Reported measurements

Researchers measured CuInSe2 and found that its electron affinity is 4.58 eV.
Researchers measured HfO2 and found that its electron affinity is 2.5 eV.
Researchers measured PbTe (cubic, 298 K) and found that its electron affinity is 4.6 eV.
Researchers measured GaAs and found that its electron affinity is 4.05 eV.